Reported measurements

In the laboratory, Y2O3 (gate dielectric) shows a band gap of 6.0 eV.
According to lab measurements, Ga0.935Al0.065Sb has a band gap of 0.82 eV.
In the laboratory, Cu2O (direct, parity forbidden, 4.2 K) shows a band gap of 2.18 eV.
In the laboratory, ZnO (direct, bulk) shows a band gap of 3.37 eV.
In the laboratory, CuInSe2 (film, approximate value, electrodeposited layers) shows a band gap of 1.0 eV.
According to lab measurements, ZnS (F-43m, sphalerite, 298 K) has a band gap of 3.54 eV.
In the laboratory, NaI (from Wannier series limit, n=1 and 2 lines, optical exciton series) shows a band gap of 5.96 eV.
In the laboratory, ZrW2O8 (powder) shows a band gap of 4.0 eV.
In the laboratory, MnSe (cubic) shows a band gap of 2.3 eV.
According to lab measurements, CuGaS2 (film, chalcopyrite, spray-pyrolysed) has a band gap of 2.1 eV.
In the laboratory, AlSb (zincblende, indirect, T up to about 10 K, 10 K) shows a band gap of 1.7 eV.
According to lab measurements, InSb (F-43m, zincblende, direct, 0 K) has a band gap of 0.24 eV.
In the laboratory, MoSe2 (n-type) shows a band gap of 1.1 eV.
In the laboratory, GaSb (F-43m, zincblende, direct, 300 K) shows a band gap of 0.74 eV.
According to lab measurements, V2O5 has a band gap of 2.17 eV.
According to lab measurements, Ag2SrGeS4 (tetragonal) has a band gap of 1.73 eV.
According to lab measurements, C (diamond, approximate value, 298 K) has a band gap of 5.3 eV.
According to lab measurements, Al0.78Ga0.22As (from free-exciton absorption at 77 K plus assumed 10 meV exciton binding energy, optical absorption, 4.2 K) has a band gap of 2.17 eV.
In the laboratory, V2O5 (indirect) shows a band gap of 2.2 eV.
According to lab measurements, Os2Si3 (Pbcn, orthorhombic, resistivity vs temperature) has a band gap of 2.3 eV.
According to lab measurements, AlAs (cubic, indirect) has a band gap of 2.16 eV.
According to lab measurements, CdTe (film, vacuum-evaporated film on glass, 298 K) has a band gap of 1.5 eV.
According to lab measurements, GaN (P63mc, wurtzite, direct, recommended value, 0 K) has a band gap of 3.51 eV.
According to lab measurements, TiO2 (P42/mnm, rutile, direct forbidden edge, E perpendicular to c, optical absorption edge, in the basal plane, 80 K) has a band gap of 3.04 eV.